Reported measurements

Experiments find that SiO2 (amorphous, film, approximate, stated as nearly 9) has a band gap of 9.0 eV. Experiment gives Bi2O3 (P-421c, β) a band gap of 2.58 eV. Experiment gives CuGaSe2 (I-42d, chalcopyrite, 298 K) a band gap of 1.7 eV. Experiment gives AgGaTe2 (chalcopyrite, direct, 298 K) a band gap of 1.32 eV. Experiment gives Mg2Sn (0 K) a band gap of 0.36 eV. Experiment gives BaTiO3 a band gap of 3.23 eV. Experiments find that Ru2Ge3 (P-4c2, tetragonal high-temperature phase, high-temperature phase, gap derived from resistivity, resistivity vs temperature) has a band gap of 0.34 eV. Experiments find that YbB12 (charge gap of Kondo insulator, low temperature) has a band gap of 0.01 eV.